Reported measurements

composition & method & unit cell \\
\hline
NiMn (powder, Θ, tetragonal (c/a 0.95), precipitate isolated from aged Fe-Ni-Mn martensite, along a) & experiment & a = 3.74 Å \\
La2CuO4 (tetragonal) & experiment & a = 3.81 Å, c = 13.18 Å \\